Experimental results

Researchers measured Pd0.95Ni0.05 (polycrystal, hydrogen-free) and found that its magnetic order is ferromagnetic.
When Fe2O3 (γ (spinel)) is measured, the magnetic order is ferrimagnetic.
Researchers measured Tb2Mo3Si4 and found that its magnetic order is antiferromagnetic.
Researchers measured RbCoCl3(H2O)2 and found that its magnetic order is antiferromagnetic.
Researchers measured MnCo0.98Zr0.02Ge (Pnma, polycrystal, TiNiSi type, 5 K) and found that its magnetic order is ferromagnetic.
When CuO (C2/c, tenorite, commensurate collinear below 213 K) is measured, the magnetic order is antiferromagnetic.
When Ca2Fe2O5 (Pnma, collinear, Fe spins parallel to c, 298 K) is measured, the magnetic order is antiferromagnetic.
When MnSe (rock salt) is measured, the magnetic order is antiferromagnetic.
When GdBa2Cu3O7 (oxygen content 7-y) is measured, the magnetic order is antiferromagnetic.
When K2Co0.70Fe0.30F4 is measured, the magnetic order is antiferromagnetic.
When Nd (complex structure) is measured, the magnetic order is antiferromagnetic.
When Cr0.3Pt0.7 (Pm-3m, Cu3Au type, 298 K) is measured, the magnetic order is ferrimagnetic.
When BiFeO3 (perovskite, G-type) is measured, the magnetic order is antiferromagnetic.
When La0.1Bi0.9MnO3 is measured, the magnetic order is ferromagnetic.
Researchers measured Mn (I-43m, α, A12, complex structure) and found that its magnetic order is antiferromagnetic.
When Mn2Sb (P4/nmm, C38 tetragonal, 298 K) is measured, the magnetic order is ferrimagnetic.
Researchers measured Ni2MnAl (Fm-3m, L21, ordered by ageing at 673 K) and found that its magnetic order is ferromagnetic.
Researchers measured BiFeO3 (distorted perovskite) and found that its magnetic order is antiferromagnetic.
Researchers measured TiCl2 and found that its magnetic order is antiferromagnetic.
When CoO (NaCl type) is measured, the magnetic order is antiferromagnetic.
Researchers measured NdMo6S8 (Chevrel phase) and found that its magnetic order is antiferromagnetic.
When CoO (at low temperatures) is measured, the magnetic order is antiferromagnetic.
Researchers measured Cr (Im-3m, bcc, 0 K) and found that its magnetic order is antiferromagnetic.
Researchers measured VBr2 (P-3m1, CdI2 type) and found that its magnetic order is antiferromagnetic.